Reported measurements

Experiments find that TiN has a density of 5430 kg/m³.

Experiments find that Cu0.706Zn0.294 (293 K) has a density of 8440 kg/m³.

Experiments find that Zn (99.99% pure) has a density of 7140 kg/m³.

Experiment gives Cu0.581Ni0.419 (293 K) a density of 8920 kg/m³.

Experiment gives Os (800 K) a density of 22320 kg/m³.

Experiment gives (ZrO2)0.9(Y2O3)0.1 (cubic) a density of 5910 kg/m³.

Experiment gives Si3N4 (whisker) a density of 3186 kg/m³.

Experiments find that Tb (α, 298.15 K) has a density of 8229 kg/m³.

Experiments find that Al (rolled) has a density of 2707.2 kg/m³.

Experiments find that Cr (at STP) has a density of 7200 kg/m³.

Experiments find that Co3(AsO4)2(H2O)8 (C2/m, erythrite) has a density of 3060 kg/m³.

Experiment gives MgO(Al2O3)2.61 (spinel) a density of 3619 kg/m³.

Experiments find that H2 (solid, para-hydrogen, at triple point, 13.803 K) has a density of 86.48 kg/m³.

Experiments find that B4C (ceramic, nominally full-density ceramic, about 99.4% of theoretical) has a density of 2506 kg/m³.

Experiments find that Ti (800 K) has a density of 4440 kg/m³.

Experiment gives U a density of 19100 kg/m³.

Experiment gives CO2 (solid, solid at equilibrium with its vapour, 194.25 K) a density of 1564 kg/m³.

Experiments find that S (α, 293 K) has a density of 2070 kg/m³.

Experiment gives AgNO2 (298 K) a density of 4453 kg/m³.

Experiments find that V2WO6 (P42/mnm) has a density of 6560 kg/m³.

Experiment gives CaCO3 (powder, industrial limestone filler, purity above 99.75%) a density of 2700 kg/m³.

Experiment gives Ta (100 K) a density of 16490 kg/m³.

Experiment gives ZrSiO4 (zircon) a density of 4500 kg/m³.

Experiment gives Zr (polycrystal, 100 K) a density of 6535 kg/m³.

Experiments find that Sr(NO3)2 has a density of 2980 kg/m³.

Experiments find that TiB2 (ceramic, hot pressed) has a density of 4500 kg/m³.

Experiments find that Cu (273 K) has a density of 8800 kg/m³.

Experiment gives Co (α hcp, 293 K) a density of 8832 kg/m³.

Experiment gives Lu (polycrystal, 1000 K) a density of 9580 kg/m³.

Experiment gives Co (298 K) a density of 8920 kg/m³.

Experiment gives Ce (298 K) a density of 6711 kg/m³.

Experiments find that Y2O3 (theoretical or single-crystal density, 298 K) has a density of 5050 kg/m³.